Li2HgSnSe4
Bandgap: 1.93 eV

BaHg
Bandgap: 0 eV